Values from experiment

[experimental] RbI (Fm-3m, NaCl structure): pressure derivative of the bulk modulus = 5.6
[experimental] Fe3Al2Si3O12 (almandine garnet, isothermal): pressure derivative of the bulk modulus = 5.6
[experimental] InAs (F-43m, zincblende): pressure derivative of the bulk modulus = 6.8
[experimental] NH3 (solid, solid, extrapolated from 3-56 GPa data, 298 K): pressure derivative of the bulk modulus = 5.29